Reported measurements

Experiment gives GaN (doubly charged donor, radiation defect, for Ga interstitial) a defect level below the conduction band of 0.8 eV.
Experiments find that Si (for Mn4 cluster) has a defect level below the conduction band of 0.59 eV.
Experiments find that Ge (third acceptor, substitutional, for Au) has a defect level below the conduction band of 0.04 eV.
Experiment gives Ge (double acceptor, second level (-/2-), for Mn) a defect level below the conduction band of 0.37 eV.
Experiments find that AlN (film, donor, triply charged state V_N3+, Mg-doped epilayer, approximate, for N vacancy, 300 K) has a defect level below the conduction band of 0.86 eV.
Experiments find that Si (labelled D (electron trap), implanted impurity, for Tl) has a defect level below the conduction band of 0.28 eV.
Experiment gives Si (amorphous, film, hydrogenated a-Si:H, doubly occupied D- state, approximate, for dangling bond) a defect level below the conduction band of 0.6 eV.
Experiments find that GaN (deep acceptor, thermal activation energy of electron emission, Fe-doped HEMT buffer, for Fe) has a defect level below the conduction band of 0.52 eV.
Experiment gives Si (donor, 1.75e14 cm-3 As, for As) a defect level below the conduction band of 0.056 eV.
Experiment gives Si (double donor, singly ionized (+/2+), isolated substitutional, for S) a defect level below the conduction band of 0.61 eV.
Experiments find that ZnSe (substitutional Mn, d5 when filled, optical threshold, for Mn) has a defect level below the conduction band of 2 eV.
Experiment gives ZnO (acceptor, approximate, for Cu) a defect level below the conduction band of 0.17 eV.
Experiment gives Ge (donor, optical ionization energy, for P) a defect level below the conduction band of 0.0125 eV.
Experiments find that Si (donor, 0/+, interstitial, for Mn) has a defect level below the conduction band of 0.42 eV.
Experiments find that InP (deep acceptor, assumed on In site, for Cr, 300 K) has a defect level below the conduction band of 0.4 eV.
Experiment gives ZnSe (Co2+ 4A2 ground state, Zn site; literature values disagree, for Co) a defect level below the conduction band of 2.2 eV.